| formula | cohesive energy [kJ/mol], measured |
|---|---|
| Ir (atomisation enthalpy at 298.15 K, 298.15 K) | 665 |
| Sn (enthalpy of atomization from standard state, 298 K) | 302 |
| Ti (standard atomisation enthalpy) | 470 |
| Pt (sublimation enthalpy to atoms) | 566 |
| V (atomisation enthalpy at 298.15 K, 298.15 K) | 517 |
| Re (P63/mmc, hcp, standard enthalpy of atomization, 298 K) | 774 |
| Ac (enthalpy of atomisation at 298 K, 298 K) | 406 |
| Y (sublimation enthalpy to atoms at 298 K, 298 K) | 425 |
| Te (0 K) | 211 |
| Na (bcc, standard enthalpy of atomization, 298 K) | 108 |
| Re (standard enthalpy of atomization at 298 K, 298 K) | 774 |
| Mg (heat of atomization at 298 K, 298 K) | 151 |
| WO3 (standard enthalpy of atomisation at 298 K, 298 K) | 2440 |
| Ca (standard sublimation enthalpy, 298 K) | 178 |
| Y (hexagonal close-packed, sublimation enthalpy, 298 K) | 424 |
| Ti (standard atomisation enthalpy at 298 K, 298 K) | 470 |